Mg4Nb1.9375V0.0625O9 (ceramic, corundum type, microwave frequency, sintered at 1025 C) was studied experimentally, and its static permittivity equals 11.6.
SnO2 (from infrared, 10-50 um, along c, 298 K) was studied experimentally, and its static permittivity equals 9.
BN (film) was studied experimentally, and its static permittivity equals 4.
KH2PO4 (tetragonal (-42m), low frequency, along c) was studied experimentally, and its static permittivity equals 21.